Measured properties

In the laboratory, AlN shows an electron mobility of 425 cm²/(V s).

In the laboratory, InAs (film, high-purity VPE film about 20 um thick, Hall, 77 K) shows an electron mobility of 180000 cm²/(V s).

In the laboratory, ZnO (P63mc, wurtzite) shows an electron mobility of 80 cm²/(V s).

In the laboratory, ZnO shows an electron mobility of 170 cm²/(V s).

According to lab measurements, GaN (P63mc, wurtzite, 298 K) has an electron mobility of 1500 cm²/(V s).

According to lab measurements, PbSe (n-type, 300 K) has an electron mobility of 1000 cm²/(V s).

In the laboratory, CdO (film, 4.7e+20 carriers per cm³, 2.5% Sn-doped, epitaxial on MgO(111), pulsed laser deposition) shows an electron mobility of 609 cm²/(V s).

In the laboratory, InP (film, 1.4e+17 carriers per cm³, undoped n-type LPE layer, Hall, 300 K) shows an electron mobility of 1650 cm²/(V s).

According to lab measurements, TiO2 (P42/mnm, rutile, low defect density, terahertz mobility, in the basal plane, 298 K) has an electron mobility of 1.4 cm²/(V s).

In the laboratory, InAs (F-43m, 1e+16 carriers per cm³, zincblende, n-type, high-purity bulk, 300 K) shows an electron mobility of 22600 cm²/(V s).

In the laboratory, Si (Fd-3m, diamond, 300 K) shows an electron mobility of 1430 cm²/(V s).

In the laboratory, InAs (F-43m, zincblende, impurity concentration 1e17 cm-3) shows an electron mobility of 15000 cm²/(V s).

According to lab measurements, ZnO (film, 5.2e+20 carriers per cm³, Ga-doped, 7.3 at.% Ga, rf+dc magnetron sputtered, 2 um thick, Hall) has an electron mobility of 35.3 cm²/(V s).

According to lab measurements, ZnO (pure crystal, approximate) has an electron mobility of 200 cm²/(V s).

According to lab measurements, SnS2 (n-type, chlorine vapor transport, as grown, Cl impurity, 298 K) has an electron mobility of 21 cm²/(V s).

In the laboratory, PbTe (Fm-3m, rock salt, 300 K) shows an electron mobility of 1700 cm²/(V s).

In the laboratory, ZnO (film, as-grown RF-sputtered film, resistivity 9.16e-4 ohm cm, Hall) shows an electron mobility of 13.6 cm²/(V s).

In the laboratory, Si (Fd-3m, diamond, donor density about 1e15 cm-3, 300 K) shows an electron mobility of 1500 cm²/(V s).

According to lab measurements, ZnO (P63mc, wurtzite, 300 K) has an electron mobility of 180 cm²/(V s).

In the laboratory, InP (3.2e+08 carriers per cm³, undoped, annealed, semi-insulating, Fe-contaminated, Hall) shows an electron mobility of 4220 cm²/(V s).

According to lab measurements, Bi12SiO20 (trap-limited, under illumination, dc field 8.0 kV/cm, drift, 296 K) has an electron mobility of 0.011 cm²/(V s).

In the laboratory, CuInSe2 (n-type, Hall, 250 K) shows an electron mobility of 1250 cm²/(V s).

In the laboratory, GaAs (film, 4.6e+14 carriers per cm³, 4.25 um thick layer, Hall, 300 K) shows an electron mobility of 6000 cm²/(V s).

In the laboratory, Mn0.63Ti0.31O (Fm-3m, ceramic, NaCl type, Hall, 298 K) shows an electron mobility of 0.22 cm²/(V s).